Experimental results

## Nb0.65U0.35 (polycrystal, for Nb, 1473 to 1773 K)
Measured results
diffusion prefactor D0: 0.076 cm²/s

## Ge (for In, 827 to 1192 K)
Measured results
diffusion prefactor D0: 18000 cm²/s

## Ag (for Pd)
Measured results
diffusion prefactor D0: 9.57 cm²/s

## Pr (polycrystal, α, for Au, 870 to 1015 K)
Measured results
diffusion prefactor D0: 0.043 cm²/s

## La (for Au, 980 to 1070 K)
Measured results
diffusion prefactor D0: 0.022 cm²/s

## Ni (for Ni)
Measured results
diffusion prefactor D0: 2.22 cm²/s

## Ca0.15Zr0.85O1.85 (Ca-stabilized, 15 mol% CaO, for O, 973 to 1373 K)
Measured results
diffusion prefactor D0: 0.01 cm²/s

## Pb (alloy initially 1 at% Cd, for Cd, 440 to 525 K)
Measured results
diffusion prefactor D0: 0.00183 cm²/s

## Zr (α, for O, 673 to 873 K)
Measured results
diffusion prefactor D0: 9.4 cm²/s

## Au0.495Cd0.505 (Pm-3m, B2, for Cd, 623 to 873 K)
Measured results
diffusion prefactor D0: 0.78 cm²/s

## Fe0.485Al0.515 (B2, single-exponential fit, for Al)
Measured results
diffusion prefactor D0: 8700 cm²/s

## InSb (for S)
Measured results
diffusion prefactor D0: 0.09 cm²/s

## Au (for H)
Measured results
diffusion prefactor D0: 0.00056 cm²/s

## Si (interstitial oxygen, best fit to data from 330 C to melting point, for O)
Measured results
diffusion prefactor D0: 0.17 cm²/s

## LiF (for Li, 923 to 1073 K)
Measured results
diffusion prefactor D0: 90.9 cm²/s

## Al (for Co, 673 to 913 K)
Measured results
diffusion prefactor D0: 250 cm²/s

## Si (substitutional N atom, for N)
Measured results
diffusion prefactor D0: 0.87 cm²/s

## SnO2 (polycrystal, in air, for Sn, 1253 to 1653 K)
Measured results
diffusion prefactor D0: 1000000 cm²/s

## Ge (for Li, 900 to 1200 K)
Measured results
diffusion prefactor D0: 0.0012 cm²/s

## Ag (for Ni, 1022 to 1223 K)
Measured results
diffusion prefactor D0: 21.9 cm²/s

## Cd (P63/mmc, hcp, for Cd, along c, 453 to 578 K)
Measured results
diffusion prefactor D0: 0.68 cm²/s

## Pr (polycrystal, α, for Au, 923 to 1053 K)
Measured results
diffusion prefactor D0: 0.043 cm²/s

## Be (polycrystal, for Be, 923 to 1473 K)
Measured results
diffusion prefactor D0: 0.36 cm²/s

## PbSiO3 (amorphous, for Pb, 573 to 873 K)
Measured results
diffusion prefactor D0: 0.0001 cm²/s